Laboratory data

## ZnS (hexagonal 6mm)
Experimental results
piezoelectric coefficient e15: -0.0638 C/m²